As measured, Rb (polycrystal, averaged literature data) is found to have a work function of 2.16 eV.

As measured, Ge is found to have a work function of 4.6 eV.

As measured, Mo (polycrystal, preferred literature value) is found to have a work function of 4.3 eV.

As measured, Y is found to have a work function of 2.98 eV.

CaO (Fm-3m, NaCl type) was studied experimentally, and its work function equals 2 eV.

Ru (approximate, effective work function of electrode) was studied experimentally, and its work function equals 4.8 eV.

As measured, Nb (Im-3m, (110) face, bcc) is found to have a work function of 4.87 eV.

Th (apparent Richardson value, uncorrected for temperature dependence) was studied experimentally, and its work function equals 3.38 eV.

As measured, Nb (thermionic) is found to have a work function of 4.19 eV.

TiC (cubic face-centered, effective work function, 1800 K) was studied experimentally, and its work function equals 4.2 eV.

Pt was studied experimentally, and its work function equals 5.59 eV.

Pd ((111) face, clean surface before Ag deposition) was studied experimentally, and its work function equals 5.44 eV.